According to lab measurements, SiC (P63mc, 4H, doping-dependent, in the basal plane, 298 K) has a breakdown field of 2.2 MV/cm.

According to lab measurements, SiC (critical field) has a breakdown field of 3 MV/cm.

According to lab measurements, Al2O3 (R-3c, sapphire, at 60 Hz) has a breakdown field of 0.48 MV/cm.

According to lab measurements, Gd2O3 (film, at 5 mA/cm2, low-temperature MBE film on n-GaN) has a breakdown field of 3 MV/cm.

According to lab measurements, MgO (film, at 5 mA/cm2, grown at low temperature on n-GaN) has a breakdown field of 1 MV/cm.

According to lab measurements, SiC (P63mc, 4H, donor doping 3e16 cm-3, in the basal plane, 298 K) has a breakdown field of 2.2 MV/cm.

According to lab measurements, BaTiO3 (ceramic, perovskite, grain size 3.5 um) has a breakdown field of 0.085 MV/cm.

In the laboratory, SiC (F-43m, 3C, donor doping 1e17 cm-3) shows a breakdown field of 1.2 MV/cm.